Reported measurements

According to lab measurements, CoAs2 (Co-safflorite, deformed marcasite, 299 K) has a monoclinic angle β of 90 °.
In the laboratory, ScGaSi2O7 shows a monoclinic angle β of 104 °.
In the laboratory, Pb2(UO2)5O6(OH)2(H2O)4 (sayrite) shows a monoclinic angle β of 117 °.
In the laboratory, NaSi7O13(OH)3(H2O)4 (magadiite, synthetic) shows a monoclinic angle β of 96 °.
According to lab measurements, LiGaBr3 has a monoclinic angle β of 93 °.
According to lab measurements, Bi4Ti3O12 (ferroelectric monoclinic, pseudo-orthorhombic cell) has a monoclinic angle β of 90 °.
In the laboratory, Cu0.58Ag3.11Pb1.10Bi6.65S13 (mummeite) shows a monoclinic angle β of 93 °.
According to lab measurements, FeAl2(SO4)4(H2O)22 (halotrichite) has a monoclinic angle β of 101 °.
In the laboratory, Sc0.82Ba1.27F5 (α, α-SrFeF5 type) shows a monoclinic angle β of 102 °.
In the laboratory, Ca2Co(AsO4)2(H2O)2 (roselite) shows a monoclinic angle β of 107 °.
According to lab measurements, Ni3Sn4 (Ni3Sn4 type, monoclinic) has a monoclinic angle β of 105 °.
In the laboratory, VCl3(H2O)6 shows a monoclinic angle β of 99 °.
According to lab measurements, KMoP2O7 (NaFeP2O7 (I) type) has a monoclinic angle β of 107 °.
In the laboratory, PbTeO3 (monoclinic) shows a monoclinic angle β of 107 °.
According to lab measurements, AlKHP3O10 has a monoclinic angle β of 121 °.
According to lab measurements, NaBaPO4 (monoclinic) has a monoclinic angle β of 90 °.
In the laboratory, MgSO4(Na2SO4)3 (vanthoffite) shows a monoclinic angle β of 114 °.
In the laboratory, Mo2As3 (Mo2As3 type, monoclinic) shows a monoclinic angle β of 125 °.
In the laboratory, BaGeO3 (monoclinic) shows a monoclinic angle β of 112 °.
In the laboratory, Cs2K2Mo8P12O52 shows a monoclinic angle β of 92 °.
According to lab measurements, C2.3F (stage 1 graphite intercalation compound, monoclinic, graphite matrix subcell, b perpendicular to graphite planes, 298 K) has a monoclinic angle β of 119 °.
In the laboratory, Na6Si2Se8 (monoclinic) shows a monoclinic angle β of 99 °.
According to lab measurements, K3Sm(NH2)6 (powder) has a monoclinic angle β of 109 °.
According to lab measurements, Al2(UO2)3(PO4)2(OH)6(H2O)10 (phuralumite, monoclinic) has a monoclinic angle β of 112 °.
According to lab measurements, YTa0.95Nb0.05O4 (powder, M' (monoclinic), Eu-activated phosphor, Li2SO4 flux) has a monoclinic angle β of 96 °.
In the laboratory, CuInVO5 (powder, 298 K) shows a monoclinic angle β of 106 °.
According to lab measurements, CuMnF5(H2O)7 (powder, monoclinic, 298 K) has a monoclinic angle β of 96 °.
In the laboratory, CaAl2Si7O18(H2O)7 (stilbite) shows a monoclinic angle β of 92 °.
In the laboratory, K4(UO2)(CO3)2(O2)(H2O)2.5 shows a monoclinic angle β of 91 °.
According to lab measurements, Al2Si2O5(OH)4 (dickite, one of two cell settings listed) has a monoclinic angle β of 97 °.
According to lab measurements, PbN2S2(NH3) (monoclinic) has a monoclinic angle β of 94 °.
According to lab measurements, Ta6S has a monoclinic angle β of 118 °.